Experimental results

## SiO2 (amorphous, fused silica glass, 800 K)
Experimental results
thermal conductivity: 2.17 W/(m K)

## TaSi2 (ceramic, 1755 K)
Experimental results
thermal conductivity: 36.3 W/(m K)

## U (Cmcm, α, 298 K)
Experimental results
thermal conductivity: 25 W/(m K)

## EuB6 (ceramic, lattice part, total minus Wiedemann-Franz electronic part, hot-pressed, 298 K)
Experimental results
thermal conductivity: 15.1 W/(m K)

## MgB2 (maximum, residual resistivity 2.05 uohm cm, 70 K)
Experimental results
thermal conductivity: 120 W/(m K)

## Ir (800 K)
Experimental results
thermal conductivity: 132 W/(m K)

## AlN (film, 301 nm film, 38% N2/Ar, interface resistance separated)
Experimental results
thermal conductivity: 6.66 W/(m K)

## Al2O3 (ceramic, 99.5% alumina, about 200 C, 473 K)
Experimental results
thermal conductivity: 25 W/(m K)

## K8Ga8Sn38 (clathrate-I, 298 K)
Experimental results
thermal conductivity: 1.4 W/(m K)

## Ga2O3 (β, along [010])
Experimental results
thermal conductivity: 22.8 W/(m K)

## AlN (bulk)
Experimental results
thermal conductivity: 300 W/(m K)

## Al69.7Ni20.3Co10 (decagonal quasicrystal, along c, 298 K)
Experimental results
thermal conductivity: 22 W/(m K)

## SiO2 (amorphous, fused silica, 298 K)
Experimental results
thermal conductivity: 1.34 W/(m K)

## UO2 (297 K)
Experimental results
thermal conductivity: 9.17 W/(m K)

## Mo (annealed)
Experimental results
thermal conductivity: 138 W/(m K)

## Y3Al5O12 (Ia-3d, 298 K)
Experimental results
thermal conductivity: 12.6 W/(m K)

## Sr0.98La0.02TiO3 (298 K)
Experimental results
thermal conductivity: 11 W/(m K)

## ZrO2 (ceramic, 298 K)
Experimental results
thermal conductivity: 3 W/(m K)

## PbMoO4 (I41/a, along a)
Experimental results
thermal conductivity: 1.5 W/(m K)

## ZnGeP2 (chalcopyrite, along c)
Experimental results
thermal conductivity: 36 W/(m K)

## Bi2S3 (polycrystal, orthorhombic, doped with 0.5 wt% ZrCl4, n-type, sintered, total, 323 K)
Experimental results
thermal conductivity: 1.12 W/(m K)

## BeO (P63mc, ceramic, wurtzite, 99.5% purity, 373 K)
Experimental results
thermal conductivity: 180 W/(m K)

## BeO (ceramic, 99.5% BeO)
Experimental results
thermal conductivity: 208 W/(m K)

## Al (approximate, 298 K)
Experimental results
thermal conductivity: 240 W/(m K)

## Cu0.71Zn0.29 (70Cu-30Zn brass by weight, 673 K)
Experimental results
thermal conductivity: 116 W/(m K)

## Pb (solid at the melting point, 601 K)
Experimental results
thermal conductivity: 30 W/(m K)

## BN (hexagonal, approximate value, along c)
Experimental results
thermal conductivity: 3 W/(m K)

## PbTe0.99965I0.00035 (polycrystal, 5.4e+18 carriers per cm³, total, n-type, spark plasma sintered, 300 K)
Experimental results
thermal conductivity: 2.2 W/(m K)

## MgO (ceramic, approximate, 298 K)
Experimental results
thermal conductivity: 30 W/(m K)

## Al2O3 (listed as alumina)
Experimental results
thermal conductivity: 36 W/(m K)

## Bi2Se3 (n-type, conductivity 19.5e4 S/m)
Experimental results
thermal conductivity: 2.7 W/(m K)

## NH4Br (solid, sample pressed at 8000 atm, 273 K)
Experimental results
thermal conductivity: 2.5 W/(m K)